Laboratory data

NaBF4 (Cmcm, ferruccite, observed) | experimental | density 2.5 g/cm³
CePO4 (P21/c, monazite) | experimental | density 5.2 g/cm³
BiI3 (R-3, trigonal, D0_5 type) | experimental | density 5.8 g/cm³
Cu7.75GeS5.75Br0.25 (cubic, calculated from X-ray cell) | experimental | density 5.2 g/cm³
MnEr4S7 (C2/m, monoclinic, Y5S7 type, directly measured density) | experimental | density 6 g/cm³
AlB2 (hexagonal) | experimental | density 3.2 g/cm³
Ag2HgI4 (298 K) | experimental | density 6.1 g/cm³
CaWO4 (scheelite, specific gravity) | experimental | density 6.1 g/cm³
ZrBr3 | experimental | density 4.5 g/cm³
Ag (specific gravity 60/60 F, 289 K) | experimental | density 10 g/cm³
Ag0.855Cd0.145 (85 wt% Ag, 15 wt% Cd contact alloy, average value, 293 K) | experimental | density 10 g/cm³
RaS | experimental | density 6 g/cm³
Na3O(NO2) (Pm-3m, anti-perovskite type) | experimental | density 2.2 g/cm³
SiO2 (P41212, low-cristobalite, from lattice constants) | experimental | density 2.3 g/cm³
Fe2SiO4 (Pnma, fayalite (olivine), 298 K) | experimental | density 4.4 g/cm³
Yb5S7 (C2/m, monoclinic) | experimental | density 6.9 g/cm³